## Rb (heat of atomisation)
Experimental results
cohesive energy: 82.1 kJ/mol

## Pd (ccp, atomization enthalpy at 298.15 K, not 0 K, 298.15 K)
Experimental results
cohesive energy: 380.7 kJ/mol

## Zn (heat of atomisation)
Experimental results
cohesive energy: 131 kJ/mol

## Pt (Fm-3m, A1 (fcc), enthalpy of sublimation at 298 K, 298 K)
Experimental results
cohesive energy: 564.8 kJ/mol

## Sr (enthalpy of atomization)
Experimental results
cohesive energy: 163 kJ/mol

## Zn (standard enthalpy of atomisation at 298 K, 298 K)
Experimental results
cohesive energy: 130 kJ/mol

## Ru (enthalpy of atomization at 25 C, 298 K)
Experimental results
cohesive energy: 670 kJ/mol

## Lu (atomisation enthalpy at 298.15 K, 298 K)
Experimental results
cohesive energy: 427.6 kJ/mol

## Se (standard enthalpy of atomization)
Experimental results
cohesive energy: 227.2 kJ/mol

## Tb (enthalpy of atomization)
Experimental results
cohesive energy: 389 kJ/mol

## NdSe (atomisation enthalpy extrapolated to 0 K, 0 K)
Experimental results
cohesive energy: 971 kJ/mol

## Tl (enthalpy of atomisation at 298 K, from standard state, 298 K)
Experimental results
cohesive energy: 182.21 kJ/mol

## Al (atomisation enthalpy)
Experimental results
cohesive energy: 326 kJ/mol

## Ra (enthalpy of atomisation)
Experimental results
cohesive energy: 161.9 kJ/mol

## Rb (standard enthalpy of atomisation, not 0 K, 298 K)
Experimental results
cohesive energy: 82 kJ/mol

## As
Experimental results
cohesive energy: 285.3 kJ/mol